CsSbS6
Gap: 2.25 eV

RuSbTe
Gap: 0.5 eV

Pb9Sb8S21
Gap: 1.5 eV

OsSbS
Gap: 1.2 eV